Values from experiment

compound	electronic permittivity (measured)
In2S3 (β, n-type, 300 K)	6.5